Mo (Im-3m, bcc, 1073 K) | measured | Young's modulus 276 GPa
BeO (ceramic, α, hexagonal, 99% pure, density 2.90 g/cm3, about 96% dense) | measured | Young's modulus 351 GPa
Mo | measured | Young's modulus 332.5 GPa
Al (along [110], 298 K) | measured | Young's modulus 72 GPa
TiC (298 K) | measured | Young's modulus 435 GPa
Al (polycrystal, cubic) | measured | Young's modulus 70.5 GPa
Co0.5049Al0.4930 (Pm-3m, polycrystal, B2, 298 K) | measured | Young's modulus 298 GPa
V | measured | Young's modulus 134 GPa
Cu0.706Zn0.294 (polycrystal, α, annealed, 298 K) | measured | Young's modulus 112 GPa
(ZrO2)0.97(Y2O3)0.03 (ceramic, tetragonal, dynamic modulus, TZP ceramic 2, 298 K) | measured | Young's modulus 209 GPa
Mg (along 53.3 deg from c) | measured | Young's modulus 42.86 GPa
Ba8Al15Si31 (clathrate, sample B, 298 K) | measured | Young's modulus 105.4 GPa